{"formula": "Ba2NaNb5O15 (r23, clamped)", "source": "lab-measured", "Pockels coefficient [pm/V]": 8}
{"formula": "CuCl (at 633 nm, r41, unclamped (low frequency))", "source": "lab-measured", "Pockels coefficient [pm/V]": 3.6}
{"formula": "ZnS (β, r41, 298 K)", "source": "lab-measured", "Pockels coefficient [pm/V]": -1.6}
{"formula": "LiNbO3 (ferroelectric, 3m, r22, unclamped)", "source": "lab-measured", "Pockels coefficient [pm/V]": 7}